Laboratory data

Fe (mean over 0-100 C, 273 to 373 K) by measurement -> heat capacity 25.9 J/(mol K)